Reported measurements

compound & method & unit cell \\
\hline
Cs2LiBi(NO2)6 (J2_1 or related cubic structure) & experiment & a = 10.96 Å \\
AlAsO4 (orthorhombic, second orthorhombic modification) & experiment & a = 10.4 Å, b = 8.73 Å, c = 7.4 Å \\
HfCr2 (P63/mmc, MgZn2 type (C14)) & experiment & a = 5.072 Å, c = 8.226 Å \\
K3TlCl6(H2O)2 & experiment & a = 15.87 Å, c = 18.05 Å \\
Co2TiGa (Fm-3m, L2_1) & experiment & a = 5.85 Å \\
La2Cu2Mg (P4/mbm, Mo2FeB2 type) & experiment & c = 3.963 Å \\
YAl3(BO3)4 (R32, huntite) & experiment & a = 9.288 Å, c = 7.226 Å \\
YMnO3 (orthorhombic perovskite (high-pressure phase), quenched from high pressure) & experiment & b = 5.85 Å \\